Values from experiment

[experimental] BaTiO3 (4mm, unclamped, in the basal plane): static permittivity = 4400
[experimental] ZnTiO3 (R-3, ceramic, ilmenite, microwave, about 10 GHz): static permittivity = 21
[experimental] MgAl2O4 (ceramic, spinel, microwave radome material): static permittivity = 8.26
[experimental] SmTi0.5W0.5O4 (I41/a, ceramic, scheelite, at microwave frequency): static permittivity = 21.5
[experimental] PbSc0.5Ta0.5O3 (film, sputtered on Si, at 1 kHz, under 10 V/um bias, 323 K): static permittivity = 600
[experimental] Ca2Ti2O6 (film, pyrochlore, at 100 kHz, approximate, 298 K): static permittivity = 100
[experimental] BaTiO3 (film, tetragonal, at 1 kHz, approximate peak at 1 um grain size, poled 10 um annealed film on zirconia, 298 K): static permittivity = 2700
[experimental] C (diamond, at 1 MHz, 298 K): static permittivity = 5.68
[experimental] Al0.85Sc0.15N (film, at about 2 GHz, c-axis textured film, along c): static permittivity = 14.12
[experimental] Pb(Ti0.48Zr0.52)O3 (ceramic, poled, perpendicular to poling axis, constant stress): static permittivity = 1180
[experimental] Bi4Ti3O12 (ceramic, bismuth layer (Aurivillius), free permittivity, approximate, 298 K): static permittivity = 120
[experimental] CdS (along c, 300 K): static permittivity = 9.25
[experimental] Sr2TiO4 (ceramic, at 3.1 GHz): static permittivity = 37.4
[experimental] EuWO4 (I41/a, scheelite type, at 450 kHz): static permittivity = 7.3
[experimental] AlN (P63mc, wurtzite): static permittivity = 9.2
[experimental] CaAl2Si2O8 (ceramic, at microwave frequency): static permittivity = 7.4